Values from experiment

KBr (Fm-3m, rock-salt, 5 K) by measurement -> linear thermal expansion coefficient 0.012 10⁻⁶/K
Np (Pnma, α, 99.97% purity, 525 K) by measurement -> linear thermal expansion coefficient 33 10⁻⁶/K
Cr5Si3 by measurement -> linear thermal expansion coefficient 14 10⁻⁶/K
ZrW2O8 (P213, α, 90 to 300 K) by measurement -> linear thermal expansion coefficient -9.6 10⁻⁶/K
Gd2Zr2O7 (Fd-3m, pyrochlore) by measurement -> linear thermal expansion coefficient 12 10⁻⁶/K
InSb (provisional recommended value, 100 K) by measurement -> linear thermal expansion coefficient 2.8 10⁻⁶/K
Ag (fcc) by measurement -> linear thermal expansion coefficient 19 10⁻⁶/K
SiC (ceramic, commercial sintered ceramic) by measurement -> linear thermal expansion coefficient 3 10⁻⁶/K
Sb (mean over crystal directions, 273 to 373 K) by measurement -> linear thermal expansion coefficient 11 10⁻⁶/K
Np (Pnma, α, 313 to 513 K) by measurement -> linear thermal expansion coefficient 28 10⁻⁶/K
ZnS (hexagonal, along c) by measurement -> linear thermal expansion coefficient 4.6 10⁻⁶/K
Al (298 to 423 K) by measurement -> linear thermal expansion coefficient 24 10⁻⁶/K
LaF3 (tysonite, along c, 300 K) by measurement -> linear thermal expansion coefficient 11 10⁻⁶/K
SiC (ceramic, hot pressed) by measurement -> linear thermal expansion coefficient 4.2 10⁻⁶/K
Mo (Im-3m, bcc, 293 K) by measurement -> linear thermal expansion coefficient 4.9 10⁻⁶/K
SrMoO3 (mean coefficient, undoped) by measurement -> linear thermal expansion coefficient 8 10⁻⁶/K
Al2O3 (R-3c, polycrystal, alpha, 99.5% pure fiber, 98% dense) by measurement -> linear thermal expansion coefficient 6.8 10⁻⁶/K
W2B (tetragonal) by measurement -> linear thermal expansion coefficient 4.7 10⁻⁶/K
Se (amorphous, 100 K) by measurement -> linear thermal expansion coefficient 34 10⁻⁶/K
Fe(PO3)3 (amorphous, glass, below glass transition, heated at 5 K/min) by measurement -> linear thermal expansion coefficient 6.7 10⁻⁶/K
Eu (600 K) by measurement -> linear thermal expansion coefficient 19 10⁻⁶/K
CaO (cubic, 273 to 973 K) by measurement -> linear thermal expansion coefficient 14 10⁻⁶/K
YBa2Cu3O6.92 (along c, 293 K) by measurement -> linear thermal expansion coefficient 18 10⁻⁶/K
Tb (P63/mmc, hcp, 298 K) by measurement -> linear thermal expansion coefficient 12 10⁻⁶/K